Q: What refractive index has been measured for Cu (at 560 nm, 298 K)?
A: 0.826.

Q: What refractive index has been measured for K2Pt(NO2)3Br3 (isomer with all NO2 trans to Br, least principal value)?
A: 1.816.